Reported measurements

When ThP2O7 (Pna21, powder, β, orthorhombic) is measured, the density is 5.03 g/cm³.